Ag2S (orthorhombic, 298 K) | lab-measured | formation enthalpy -30 kJ/mol
P4S9 (P21/c, 298 K) | lab-measured | formation enthalpy -292 kJ/mol
Pb2O(SO4) (298 K) | lab-measured | formation enthalpy -1157.5 kJ/mol
Ca3Sb2 (hexagonal, 298 K) | lab-measured | formation enthalpy -728 kJ/mol
In2Se3 (298.15 K) | lab-measured | formation enthalpy -326.4 kJ/mol
Dy2O3 (C-type) | lab-measured | formation enthalpy -1869 kJ/mol
AlCu (η2) | lab-measured | formation enthalpy -39.9 kJ/mol
Na2W2O7 | lab-measured | formation enthalpy -2485 kJ/mol